With a band gap of around 1.31 eV, Cs2Au2I6 is a semiconductor. The band gap of AuIn is 0 eV, as it is metallic. AuAl has a band gap of 0 eV. It is a metal. Gold monoselenide is a semiconductor with a band gap of approximately 0.6 eV. For UPt4Au, the band gap is zero. UAu2Al is metallic, so its band gap is 0 eV.